| formula | heat capacity [J/(mol K)], measured |
|---|---|
| TlNO3 (298 K) | 99.5 |
| Ca (fcc, 298 K) | 26.2 |
| Cr3C2 (powder, 297.3 K) | 97.9 |
| Li (293 K) | 24.6 |
| Mg (P63/mmc, cph, mean over 0-100 C, 273 to 373 K) | 25.23 |
| As2O5 (polycrystal, 296.2 K) | 115.8 |
| Ag (300 K) | 25.39 |
| Na2O (298 K) | 72.43 |